OsSb2 (Pnnm, loellingite) by measurement -> density 11.291 g/cm³
NH4Fe2F6 (Pnma, ordered pyrochlore, orthorhombic) by measurement -> density 3.1 g/cm³
Mg3(AsO4)2(H2O)8 (hoernesite, monoclinic) by measurement -> density 2.6 g/cm³
Ag3AuTe2 (I4132, petzite) by measurement -> density 9.13 g/cm³
NaNO2 (from specific gravity, 293 K) by measurement -> density 2.17 g/cm³
MgAlBO4 (sinhalite, golden-brown natural gem, lowest values found) by measurement -> density 3.465 g/cm³
SnCl2 (Pnma, orthorhombic) by measurement -> density 3.951 g/cm³
K2Ca2(SO4)3 (P213, calcium langbeinite, cubic, high-temperature phase, above 184 C) by measurement -> density 2.615 g/cm³
ZnO (P63mc, zincite, printed as specific gravity) by measurement -> density 5.66 g/cm³
Am (α, hexagonal, 293 K) by measurement -> density 13.67 g/cm³
MgTi2O5 by measurement -> density 3.66 g/cm³
Ti (polycrystal, commercially pure 99.5 wt% Ti, annealed) by measurement -> density 4.5 g/cm³
NaBaPO4(H2O)9 (P213, nabaphite) by measurement -> density 2.3 g/cm³
CdS (hexagonal, 293 K) by measurement -> density 4.83 g/cm³
Mg2Al3(AlSi5O18) (lo-cordierite, orthorhombic, 298 K) by measurement -> density 2.505 g/cm³
WO3 (rhombic) by measurement -> density 7.16 g/cm³
BaMn2FeO(Si2O7)(OH) (C2/c, ericssonite, measured specific gravity) by measurement -> density 4.21 g/cm³
HfW2 (Fd-3m, Cu2Mg type) by measurement -> density 17.03 g/cm³
Ba2NaNb5O15 (tungsten bronze) by measurement -> density 5.4 g/cm³
Rb2MnF4 (I4/mmm, K2NiF4 type) by measurement -> density 3.987 g/cm³
La2(CO3)3(H2O)8 by measurement -> density 2.65 g/cm³
Ni (commercial-purity nickel, 298 K) by measurement -> density 8.89 g/cm³
RbI (180 K) by measurement -> density 3.602 g/cm³
FeOOH (δ) by measurement -> density 4.2 g/cm³
MnF2 (P42/mnm, rutile) by measurement -> density 3.925 g/cm³
Ti (293 K) by measurement -> density 4.526 g/cm³
FeTe (tetragonal, 298 K) by measurement -> density 6.8 g/cm³
Zr (Im-3m, bcc, 1135 K) by measurement -> density 6.45 g/cm³
ThSiS (powder, tetragonal, experimental density) by measurement -> density 7.37 g/cm³
TiN (cubic, theoretical (X-ray) density) by measurement -> density 5.44 g/cm³
Ti (given as specific gravity) by measurement -> density 4.49 g/cm³
CaCO3 (aragonite, 298 K) by measurement -> density 2.94 g/cm³